Laboratory data

When Mo (3p1/2, for Mo) is measured, the core-level binding energy is 410.6 eV.

Researchers measured Mg (P63/mmc, film, (0001) face, hcp, 2p, approximate, surface and bulk components unresolved, for Mg) and found that its core-level binding energy is 49.5 eV.

When NiO (1s, for O) is measured, the core-level binding energy is 529.2 eV.

When AlF1.9(OH)1.1(H2O) (powder, 2p, charge reference C 1s 285 eV, for Al) is measured, the core-level binding energy is 76 eV.

Researchers measured Al2O3 (1s, C 1s = 285.0 eV reference, for O) and found that its core-level binding energy is 531.4 eV.

When MnBi2Te4 (3d3/2, for Te) is measured, the core-level binding energy is 582.7 eV.

When MoO3 (Mo 3d, component peak on worn CrMoN film surface, for Mo) is measured, the core-level binding energy is 232.4 eV.

Researchers measured Ti (film, 2p, small amounts of unreacted metal in sputter-profiled film, for Ti) and found that its core-level binding energy is 454.1 eV.

When Se (3d3/2, relative to valence band top, for Se) is measured, the core-level binding energy is 55.47 eV.

When Ge ((110) face, 3d, relative to valence band maximum, for Ge) is measured, the core-level binding energy is 29.52 eV.

Researchers measured C3N4 (powder, graphitic, 1s, C=N-C nitrogen, for N) and found that its core-level binding energy is 398.5 eV.

When Ni2O3 (2p3/2, for Ni) is measured, the core-level binding energy is 855.6 eV.

Researchers measured SiC (P63mc, 6H, 2p, approximate, slight sample charging, for Si) and found that its core-level binding energy is 101 eV.

Researchers measured Na (L2,3, for Na) and found that its core-level binding energy is 31 eV.

Researchers measured CdO (3d, for Cd) and found that its core-level binding energy is 411.65 eV.

When Ca5(PO4)3OH (hydroxyapatite, Ca 2p, for Ca) is measured, the core-level binding energy is 347.1 eV.

When Au (3d3/2 (M4), for Au) is measured, the core-level binding energy is 2291 eV.

When Ta2O5 (film, O 1s, film surface, for O) is measured, the core-level binding energy is 530.9 eV.

Researchers measured Cu2O (O 1s, lattice oxygen, electro-oxidised layer on Cu, for O) and found that its core-level binding energy is 530.6 eV.

Researchers measured Cu2ZnSnS4 (film, 2p3/2; electrodeposited and sulfurised, for S) and found that its core-level binding energy is 162 eV.

Researchers measured Bi (5s, for Bi) and found that its core-level binding energy is 159.3 eV.

When Pd (4s, very weak peak, for Pd) is measured, the core-level binding energy is 88 eV.

Researchers measured Sn2S3 (3d5/2, for Sn) and found that its core-level binding energy is 486.4 eV.

Researchers measured Fe (3s, for Fe) and found that its core-level binding energy is 91.6 eV.